Measurements on EuF2 (Fm-3m, fluorite, 77 K) yield an elastic constant C11 of 121.6 GPa.
Measurements on NaAlSi3O8 (albite, 298 K) yield an elastic constant C11 of 74 GPa.
Measurements on Ni (rounded values) yield an elastic constant C11 of 250 GPa.
Measurements on W (Im-3m, bcc, 298 K) yield an elastic constant C11 of 501 GPa.
By experiment, one obtains for CsCl (cubic, 298 K) an elastic constant C11 of 36.44 GPa.
Measurements on CuCl (F-43m, sphalerite) yield an elastic constant C11 of 45.4 GPa.
Measurements on TlBr (293 K) yield an elastic constant C11 of 37.8 GPa.
Measurements on Ca3Cr2Si3O12 (uvarovite, garnet, 298 K) yield an elastic constant C11 of 304 GPa.
By experiment, one obtains for CdS (hexagonal) an elastic constant C11 of 81.6 GPa.
By experiment, one obtains for MgAl2O4 (Fd-3m, spinel, natural crystal, adiabatic, before heat treatment, 298 K) an elastic constant C11 of 292.5 GPa.
By experiment, one obtains for Rb (cubic, 298 K) an elastic constant C11 of 2.96 GPa.
Measurements on Pb (adiabatic, 293 K) yield an elastic constant C11 of 48.3 GPa.